Task: give the experimental result for Ni0.97Co0.03Sb0.91As0.1Bi0.01S0.98 (P1, arsenian ullmannite, shortest Ni-S distance, for Ni-S).
Answer: bond length 2.35 Å